Reported measurements

- NaCl (for Na): vacancy migration energy (lab-measured) 0.80224 eV
- AgBr (Fm-3m, rocksalt, defect interactions neglected, for Ag): vacancy migration energy (lab-measured) 0.34 eV
- LaF3 (tysonite, for F, 415 to 715 K): vacancy migration energy (lab-measured) 0.26 eV
- Si (simple lattice vacancy, approximate value): vacancy migration energy (lab-measured) 0.33 eV
- PbBr2 (for Br): vacancy migration energy (lab-measured) 0.23 eV
- Mo (bcc): vacancy migration energy (lab-measured) 1.3 eV
- NiAl (Pm-3m, B2, effective migration enthalpy): vacancy migration energy (lab-measured) 1.8 eV
- Mo: vacancy migration energy (lab-measured) 1.26 eV
- LiFePO4 (for Li, along c): vacancy migration energy (lab-measured) 0.6 eV
- Al (Fm-3m, fcc): vacancy migration energy (lab-measured) 0.61 eV
- NaCl (cation vacancy, for Na): vacancy migration energy (lab-measured) 0.68 eV
- Au (Fm-3m, fcc): vacancy migration energy (lab-measured) 0.83 eV
- Ta (bcc, for Ta): vacancy migration energy (lab-measured) 0.7 eV
- AgBr (for Ag): vacancy migration energy (lab-measured) 0.35 eV
- KCl (cation vacancy, for K): vacancy migration energy (lab-measured) 0.77 eV
- Pt (self-diffusion activation energy minus vacancy formation energy): vacancy migration energy (lab-measured) 1.56 eV
- KCl (free vacancy, for K): vacancy migration energy (lab-measured) 0.73 eV
- Cu (for Cu): vacancy migration energy (lab-measured) 0.76 eV
- LiF (anion vacancy, for F): vacancy migration energy (lab-measured) 1 eV
- Cu: vacancy migration energy (lab-measured) 0.76 eV
- KCl (free vacancy, enthalpy, for Cl): vacancy migration energy (lab-measured) 0.85 eV
- KCl (for Cl): vacancy migration energy (lab-measured) 0.9 eV
- CaF2 (Fm-3m, fluorite, free fluorine vacancy, for F): vacancy migration energy (lab-measured) 0.55 eV
- Nb (Im-3m, bcc, diffusion activation energy minus positron vacancy formation energy): vacancy migration energy (lab-measured) 1 eV
- Al (Fm-3m, fcc, diffusion activation energy minus positron vacancy formation energy): vacancy migration energy (lab-measured) 0.68 eV
- BaF2 (Fm-3m, fluorite, for F): vacancy migration energy (lab-measured) 0.56 eV
- RbCl (cation vacancy, migration enthalpy, for Rb): vacancy migration energy (lab-measured) 0.54 eV
- ZnSe (for Zn): vacancy migration energy (lab-measured) 1.26 eV
- Al (single vacancy, quenched from 260-320 C): vacancy migration energy (lab-measured) 0.65 eV
- Au (zone-refined, isothermal annealing): vacancy migration energy (lab-measured) 0.84 eV
- KCl (for Cl): vacancy migration energy (lab-measured) 0.89 eV
- KCl (anion vacancy, for Cl): vacancy migration energy (lab-measured) 0.99 eV